[experimental] Hf2SnC (MAX phase): unit cell = a = 3.32 Å, c = 14.38 Å
[experimental] Si3N4 (α (trigonal)): unit cell = c = 5.615 Å
[experimental] TlBa2Ca2Cu3O8.5 (Tl1223): unit cell = a = 3.843 Å, c = 15.871 Å
[experimental] Ti (P6/mmm, ω, metastable, retained after high pressure, 298 K): unit cell = a = 4.625 Å, c = 2.813 Å
[experimental] Cu2SiTe3 (cubic or tetragonal, not established): unit cell = a = 5.93 Å
[experimental] Cu2O (cuprite): unit cell = a = 4.267 Å
[experimental] DyFeO3: unit cell = a = 5.302 Å, b = 5.598 Å, c = 7.623 Å
[experimental] TiAl (P4/mmm, γ, L1_0, four-atom face-centred tetragonal cell): unit cell = a = 4.001 Å, c = 4.071 Å
[experimental] GeSe0.95Te0.05 (orthorhombic, 296 K): unit cell = a = 4.398 Å, b = 3.845 Å, c = 10.86 Å
[experimental] Na5Fe3F14 (α, monoclinic, 298 K): unit cell = b = 7.46 Å
[experimental] SrTiO3 (cubic perovskite): unit cell = a = 3.91 Å
[experimental] Zr0.6438Yb0.3562O1.8219 (Fm-3m, fluorite): unit cell = a = 5.174 Å
[experimental] ZrSe3 (ZrSe3 type): unit cell = a = 5.41 Å, b = 3.77 Å, c = 9.45 Å
[experimental] Li (P63/mmc, hcp, 78 K): unit cell = a = 3.09 Å
[experimental] ThSe (Fm-3m, NaCl type): unit cell = a = 5.869 Å
[experimental] Mg2Sn (Fm-3m, CaF2 type): unit cell = a = 6.78 Å
[experimental] La (hexagonal, 293 K): unit cell = a = 3.762 Å
[experimental] KOsNBr4(H2O)2: unit cell = a = 9.558 Å, b = 13.62 Å, c = 7.518 Å
[experimental] Co2NbSn (298 K): unit cell = a = 6.153 Å
[experimental] Li2HgTl (Pm-3m, CsCl type): unit cell = a = 3.361 Å
[experimental] GaSbO4 (P42/mnm, rutile): unit cell = a = 4.59 Å, c = 3.03 Å
[experimental] Cu1.8Se (Fm-3m, berzelianite): unit cell = a = 5.765 Å
[experimental] La(Ni0.5Ti0.5)O3 (perovskite type): unit cell = a = 3.93 Å
[experimental] PrO1.833: unit cell = a = 5.468 Å
[experimental] Al13Co4 (τ4, monoclinic): unit cell = a = 104 Å, c = 84 Å
[experimental] Sr2MnUO6 (powder, perovskite): unit cell = a = 5.842 Å, b = 5.889 Å, c = 8.269 Å
[experimental] Cs2LiLaBr6 (Fm-3m, elpasolite (cubic K2NaAlF6 type)): unit cell = a = 11.279 Å
[experimental] Nd2S3 (α): unit cell = a = 7.442 Å
[experimental] Se (γ-Se): unit cell = a = 4.36 Å, c = 4.96 Å
[experimental] Cs3Co(NO2)6 (J2_1 or related): unit cell = a = 11.15 Å
[experimental] MoF6 (powder, orthorhombic, low-temperature form): unit cell = a = 9.61 Å, b = 8.75 Å, c = 5.07 Å
[experimental] TiAl (P4/mmm, γ (L1_0)): unit cell = a = 3.987 Å, c = 4.07 Å